Cd3MgNb2O9 (perovskite) was studied experimentally, and its ferroelectric Curie temperature equals 578 K. As measured, Ba0.8Sr0.2TiO3 (ceramic, mechanochemically synthesized, diffuse transition, at 1 MHz) is found to have a ferroelectric Curie temperature of 343 K.